Laboratory data

[lab-measured] YNi2.9: Curie temperature = 32 K
[lab-measured] Fe91Zr9 (amorphous, onset of magnetic order, non-collinear asperomagnet): Curie temperature = 215 K
[lab-measured] Dy3Co11B4 (P6/mmm): Curie temperature = 365 K
[lab-measured] CdCr2S4: Curie temperature = 85 K